Reported measurements

As measured, Fe16N2 (film, α'', average per Fe atom) is found to have a saturation moment per atom of 2.58 μB.
As measured, PbFe12O19 (M-type hexagonal ferrite, per formula unit, at 0 K, 0 K) is found to have a saturation moment per atom of 0.613 μB.